Experimental results

[measured] Os (P63/mmc, hcp): unit cell = a = 2.72 Å, c = 4.31 Å
[measured] Mg0.2125Al0.425Mn2.3625O4 (tetragonal spinel): unit cell = a = 8.08 Å, c = 9 Å
[measured] K2Hg(CN)4 (cubic): unit cell = a = 12.79 Å
[measured] Cu4.7Ag3.3GeS6 (putzite, cubic): unit cell = a = 10.12 Å
[measured] PbZr0.6Ti0.4O3 (film, pseudo-cubic perovskite, pseudo-cubic cell, sol-gel film on Pt-coated Si): unit cell = a = 4.06 Å